Measured properties

Experiment gives PuAl3 (hexagonal, form stable below 1188 K) a density of 6.894 g/cm³.
Experiment gives UO3 (powder, β) a density of 8.25 g/cm³.